Values from experiment

compound, source, linear thermal expansion coefficient [10⁻⁶/K]
"Al2O3 (ceramic, commercial substrate, 298 to 773 K)", measured, 7.3
TiC0.97, measured, 7.4
"HfMnMo3O12 (orthorhombic, along a, 373 to 573 K)", measured, -4.01
"YB6 (true coefficient, from linear fit in T over 273-973 K, 293 K)", measured, 5.91
"Al2O3 (R-3c, sapphire, along c, 293 to 323 K)", measured, 6.6
"SiC (mean over 0-1000, temperature unit doubtful)", measured, 4.8
"Al2SiO5 (kyanite, along b, 298 to 1073 K)", measured, 6.52
"GaSe (in the basal plane, 300 K)", measured, 10.85